Laboratory data

Task: give the experimental result for Cr2Te3 (CVD-grown flake 5.5 nm thick).
Answer: Curie temperature 280 K

Task: give the experimental result for YFe2 (amorphous, melt-spun; evaporated and sputtered samples are spin-glass-like).
Answer: Curie temperature 270 K

Task: give the experimental result for La0.67Sr0.33MnO3 (perovskite, approximate, stated for x = 0.3-0.4).
Answer: Curie temperature 370 K

Q: What Curie temperature has been measured for LaFe11.5Si1.5H1.3 (Fm-3c, NaZn13 type)?
A: 288 K.

Q: What Curie temperature has been measured for FeCr2S4 (Fd-3m, spinel)?
A: 185 K.

Task: give the experimental result for ErFe9Mn3 (I4/mmm, ThMn12 type, in 50 Oe).
Answer: Curie temperature 310 K

Task: give the experimental result for Ni0.2Mg0.8Fe2O4 (Fd-3m, ceramic, spinel, slowly cooled (annealed)).
Answer: Curie temperature 688 K

Task: give the experimental result for HoCo12B6.
Answer: Curie temperature 147 K